Laboratory data

formula	diffusion prefactor D0 (experimental) [cm²/s]
Fe (α, for Fe)	118
V (for N, 633 to 933 K)	0.098
InP (for In, 1111 to 1253 K)	100000
PbSe (for Cl, 673 to 1123 K)	1.6e-08
TiO2 (for O, 1133 to 1303 K)	1.1
Ti (polycrystal, beta, low-energy term of two-exponential fit, for Fe, 1173 to 1873 K)	0.0078
Ag (monovacancy contribution, from monovacancy plus divacancy analysis, for Ag)	0.22
Nb (α, for H, 123 to 273 K)	9e-05
GaSb (component I of two, for Fe, 773 to 923 K)	0.05
Fe (Im-3m, polycrystal, α, for C, 623 to 1123 K)	0.0062
SiC (for Al, 2073 to 2523 K)	0.2
Al (for Mg)	0.062
NiO (for Cr, 1603 to 1853 K)	0.004
Ta (polycrystal, for C, 1723 to 2473 K)	0.012
Si0.99Ge0.01 (film, relaxed MBE layer, for B, 1073 to 1198 K)	0.034
Cu (for T, 720 to 1200 K)	0.0061
U (polycrystal, γ, for U, 1076 to 1342 K)	0.0023
Sn (for In, along c, 454 to 494 K)	12
Bi (for Bi, along c)	0.0012
InP (vacancy-assisted, for In)	100000
W (polycrystal, arc-melted, 99.51% purity, for C, 1473 to 1873 K)	0.089
Ni (for S, 1073 to 1498 K)	1.4
Pb (for Pb, 473 to 573 K)	0.89
GaAs (donor dopant, for Se)	3000